Reported measurements

[measured] Ne (solid, at triple point): heat of fusion = 0.335 kJ/mol
[measured] HgCl2: heat of fusion = 19.47 kJ/mol
[measured] SiO2: heat of fusion = 9.567 kJ/mol
[measured] Se (gray): heat of fusion = 6.69 kJ/mol
[measured] K2SiO3: heat of fusion = 50.21 kJ/mol
[measured] BeI2: heat of fusion = 20.9 kJ/mol
[measured] Sn: heat of fusion = 7.1 kJ/mol
[measured] BiCl3: heat of fusion = 23.76 kJ/mol
[measured] Ba(OH)2: heat of fusion = 16 kJ/mol
[measured] SrF2: heat of fusion = 29.853 kJ/mol
[measured] Sb: heat of fusion = 20.91 kJ/mol
[measured] Ta (Im-3m, bcc): heat of fusion = 33.9 kJ/mol